Values from experiment

Experiments find that InN (P63mc, wurtzite, 300 K) has a heat capacity of 41.8 J/(mol K). Experiments find that Ag (powder, relative to water = 1, a few degrees above 0 C) has a heat capacity of 25.1 J/(mol K).